Values from experiment

TiN (all valence electrons, small momentum transfer) was studied experimentally, and its bulk plasmon energy equals 24.9 eV.

As measured, KF (Fm-3m, NaCl structure) is found to have a bulk plasmon energy of 17.1 eV.

In was studied experimentally, and its bulk plasmon energy equals 11.4 eV.

Na was studied experimentally, and its bulk plasmon energy equals 5.85 eV.

As measured, Cd (plasma radiation peak under electron bombardment, not energy loss) is found to have a bulk plasmon energy of 9.1 eV.

As measured, Pd is found to have a bulk plasmon energy of 7 eV.

Al (averaged over plasmon momenta, slightly above long-wavelength limit) was studied experimentally, and its bulk plasmon energy equals 15 eV.

W (lowest of three volume plasmons) was studied experimentally, and its bulk plasmon energy equals 10 eV.

As measured, Pt80Co20 ((111) face, disordered alloy; value varies with primary electron energy) is found to have a bulk plasmon energy of 22.17 eV.

As measured, K is found to have a bulk plasmon energy of 3.8 eV.

KCl (Fm-3m, NaCl structure) was studied experimentally, and its bulk plasmon energy equals 13.8 eV.

Ga (averaged over plasmon momenta, slightly above long-wavelength limit) was studied experimentally, and its bulk plasmon energy equals 14 eV.

Al was studied experimentally, and its bulk plasmon energy equals 15.03 eV.

As measured, Au (most intense loss band, displaced and broadened by interband transitions) is found to have a bulk plasmon energy of 24 eV.

As measured, TiS2 (pi plasmon only, q parallel to c, along c) is found to have a bulk plasmon energy of 6.2 eV.

As measured, PbS is found to have a bulk plasmon energy of 15 eV.

As measured, In is found to have a bulk plasmon energy of 12.3 eV.

As measured, C (graphite, pi plasmon only, not all valence electrons) is found to have a bulk plasmon energy of 7.2 eV.

GeTe (crystalline) was studied experimentally, and its bulk plasmon energy equals 17.6 eV.

AlN (P63mc, wurtzite, from optical loss function, high-purity crystal) was studied experimentally, and its bulk plasmon energy equals 24 eV.

As measured, C (graphite, sigma + pi plasmon, approximate value) is found to have a bulk plasmon energy of 26 eV.

In (averaged over plasmon momenta, slightly above long-wavelength limit) was studied experimentally, and its bulk plasmon energy equals 11 eV.

TiTe2 (all 16 valence electrons, q perpendicular to c, in the basal plane) was studied experimentally, and its bulk plasmon energy equals 18.3 eV.

As measured, SrF2 (film, valence-electron plasmon) is found to have a bulk plasmon energy of 17.2 eV.